Laboratory data

formula	resistivity (measured) [μΩ cm]
W (400 K)	7.8
(Ca80Al20)94.1Au5.9 (amorphous, metallic glass)	168